Reported measurements

- Si3N4 (amorphous, film, PECVD, 303 K): density (measured) 3.1 g/cm³